formula, source, electron mass [m_e]
"HgI2 (polaron mass, at 5 K or lower, along c, 5 K)", experimental, 0.39
"GaP (F-43m, zincblende, X valley, transverse)", experimental, 0.25
"Ga0.27In0.73P0.40As0.60 (F-43m, zincblende)", experimental, 0.053
"Ge (cyclotron mass at indirect minimum, along [100], 1 K)", experimental, 0.13